Measured properties

Ca0.8CuO1.93 (powder, monoclinic) by measurement -> unit cell a = 10.946 Å
SnP3 (R-3m, SnP3 type, hexagonal axes) by measurement -> unit cell a = 7.378 Å, c = 10.512 Å
MgAl(SO4)2Cl(H2O)14 (magnesioaubertite) by measurement -> unit cell a = 6.31 Å, b = 13.2 Å, c = 6.29 Å
Cr2N (hexagonal) by measurement -> unit cell a = 4.81 Å
CuEr3SnS7 (hexagonal) by measurement -> unit cell a = 9.6 Å
Ni2In (P63/mmc, B8_2) by measurement -> unit cell a = 4.19 Å, c = 5.16 Å
MgFe2O4 (spinel) by measurement -> unit cell a = 8.36 Å
AgI (F-43m, zinc blende) by measurement -> unit cell a = 6.491 Å
CaCrO4 (I41/amd, chromatite) by measurement -> unit cell a = 7.242 Å, c = 6.29 Å
Er2SiO5 (monoclinic, unique axis c setting) by measurement -> unit cell a = 14.45 Å, b = 10.45 Å, c = 6.74 Å
Pb2Ni3Se2 (monoclinic) by measurement -> unit cell a = 9.719 Å
MnFeSiO4 (olivine, Pbnm setting, 298 K) by measurement -> unit cell a = 4.854 Å, b = 10.602 Å, c = 6.162 Å
KAl3(SO4)2(OH)6 (R-3m, alunite) by measurement -> unit cell a = 6.97 Å, c = 17.27 Å
SnS2 (hexagonal) by measurement -> unit cell a = 3.648 Å, c = 5.899 Å
CsCl0.9Br0.1 (Pm-3m, CsCl type, 298 K) by measurement -> unit cell a = 4.135 Å
GaSb (diamond-like) by measurement -> unit cell a = 6.095 Å
Sm2TeO6 (hexagonal) by measurement -> unit cell a = 10.64 Å, c = 10.1 Å
TiMn2 (P63/mmc, C14) by measurement -> unit cell a = 4.832 Å, c = 7.93 Å
CoCr2O4 (Fd-3m, spinel) by measurement -> unit cell a = 8.332 Å
Cd(OH)2 (P-3m1, brucite type) by measurement -> unit cell c = 4.701 Å
KFeBP2O8(H2O)2.5 (hexagonal) by measurement -> unit cell a = 9.523 Å, c = 15.998 Å
Ce1.22Ge4Sc3 (defect Ce2Sc3Si4 type) by measurement -> unit cell a = 7.188 Å, b = 13.99 Å, c = 7.416 Å
CaNd2Si2O8 (hexagonal) by measurement -> unit cell a = 10.89 Å, c = 8.85 Å
NbS2 (R3m, 3R) by measurement -> unit cell a = 3.3 Å, c = 17.92 Å
LiTlHPO3 (monoclinic) by measurement -> unit cell a = 14.284 Å, b = 5.091 Å, c = 5.329 Å
CuSe (klockmannite, approximately B18 type, subcell; superstructure a'=12a) by measurement -> unit cell a = 3.94 Å, c = 17.25 Å
FeGe (monoclinic, slightly Ge-deficient) by measurement -> unit cell b = 3.93 Å
Li0.92Cu0.08NbO3 (R3c, powder, LiNbO3 type) by measurement -> unit cell a = 5.155 Å, c = 13.86 Å
W2C (anti-α-PbO2 type) by measurement -> unit cell a = 4.721 Å, b = 6.03 Å, c = 5.18 Å
Pb8O2(SO4)(Si4O13) (monoclinic) by measurement -> unit cell a = 9.14 Å, b = 19.554 Å, c = 11.313 Å
PrCo12B6 (R-3m, SrNi12B6 type, 298 K) by measurement -> unit cell a = 9.484 Å
Ba(Ba0.5U0.5)O3 ((NH4)3FeF6 type) by measurement -> unit cell a = 8.89 Å